InSb (3d5/2, for Sb) | measured | core-level binding energy 528 eV
MoS2 (Mo 3d5/2, MoS2 filler in polyimide composite, for Mo) | measured | core-level binding energy 229 eV